Measured properties

Cu (along [110]) by measurement -> Young's modulus 129 GPa
Bi0.5Sb1.5Te3 (polycrystal, zone melted, normal to growth direction) by measurement -> Young's modulus 44 GPa
Ag (along [100]) by measurement -> Young's modulus 43 GPa
Ti by measurement -> Young's modulus 103 GPa
Al (fcc) by measurement -> Young's modulus 70 GPa
SiO2 (quartz, 0° X-cut, along a) by measurement -> Young's modulus 83 GPa
AlBCrSiTiN5 (film, nominal equimolar metals) by measurement -> Young's modulus 260 GPa
ZrNiSn (polycrystal, half-Heusler, hot-pressed) by measurement -> Young's modulus 241 GPa
SiC (ceramic, sintered, typical value) by measurement -> Young's modulus 400 GPa
Tl by measurement -> Young's modulus 7.9 GPa
Al (commercially pure, approximate) by measurement -> Young's modulus 69 GPa
Rh (fcc, 293 K) by measurement -> Young's modulus 379 GPa
Dy (α (hcp), 300 K) by measurement -> Young's modulus 61 GPa
Ti3AlC2 (312 MAX phase, mean over grain orientations, 298 K) by measurement -> Young's modulus 260 GPa
SiO2 (amorphous, 298 K) by measurement -> Young's modulus 68 GPa
BeO (ceramic, sintered, 3.5% porosity, 473 K) by measurement -> Young's modulus 294 GPa
Mg (hcp) by measurement -> Young's modulus 44 GPa
Ni (fcc) by measurement -> Young's modulus 210 GPa
Ti (unalloyed commercial titanium, 573 K) by measurement -> Young's modulus 88 GPa
BN (polycrystal, cubic, 298 K) by measurement -> Young's modulus 909 GPa
Rh (specimen of hardness 135 HB) by measurement -> Young's modulus 380 GPa
Pd (in tension) by measurement -> Young's modulus 110 GPa
Al2O3 (polycrystal, corrected to zero porosity, 0.5 wt% metal impurities, 273 K) by measurement -> Young's modulus 409 GPa
Si ((100) face, undoped, at 50 nm indentation depth, 298 K) by measurement -> Young's modulus 165 GPa
WC (sintered hardmetal without binder) by measurement -> Young's modulus 707 GPa
HfC (cubic) by measurement -> Young's modulus 410 GPa
BaTiO3 (ceramic, density 5.5 g/cm3) by measurement -> Young's modulus 110 GPa
Si by measurement -> Young's modulus 158 GPa
Al2O3 (ceramic, α, indicative value) by measurement -> Young's modulus 380 GPa
W (polycrystal, hot-pressed) by measurement -> Young's modulus 380 GPa
ZnS (polycrystal, CVD, standard grade) by measurement -> Young's modulus 74 GPa
Cu (Fm-3m, fcc, along [111]) by measurement -> Young's modulus 194 GPa